Q: What Curie-Weiss temperature has been measured for MnSO4?
A: -19 K.

Task: give the experimental result for Nd.
Answer: Curie-Weiss temperature 0 K

Q: What Curie-Weiss temperature has been measured for Pd0.95Gd0.05?
A: 3 K.

Task: give the experimental result for CoO (face-centred cubic).
Answer: Curie-Weiss temperature -330 K

Q: What Curie-Weiss temperature has been measured for KFeCl3 (Pnma)?
A: 10 K.

Task: give the experimental result for CsFeF4 (α, high-temperature fit).
Answer: Curie-Weiss temperature -390 K

Q: What Curie-Weiss temperature has been measured for VI2?
A: -143 K.

Q: What Curie-Weiss temperature has been measured for (NH4)2MnCl6 (Fm-3m, K2PtCl6 type, fit 67-295 K)?
A: -25 K.

Q: What Curie-Weiss temperature has been measured for HoAs (Fm-3m, NaCl type)?
A: 1 K.

Task: give the experimental result for Tb2O2S (P-3m1).
Answer: Curie-Weiss temperature -17 K

Q: What Curie-Weiss temperature has been measured for Pr (P63/mmc, α, dhcp (La-type), fit from -195 to 230 C)?
A: -21 K.

Task: give the experimental result for KMnF3.
Answer: Curie-Weiss temperature -204 K